compound, source, heat of fusion [kJ/mol]
B2O3, lab-measured, 22.17
Ni, lab-measured, 17.91
Gd (β), lab-measured, 10.04
S (monoclinic), lab-measured, 1.771
RbBO2, lab-measured, 31
LaF3 (α), lab-measured, 50.246
CsNO3 (cubic), lab-measured, 14.1
"Au (Fm-3m, fcc (A1))", lab-measured, 12.77
AgI, lab-measured, 9.414
MoCl5, lab-measured, 18
"V (Im-3m, A2)", lab-measured, 21.1
ZnBr2, lab-measured, 15.7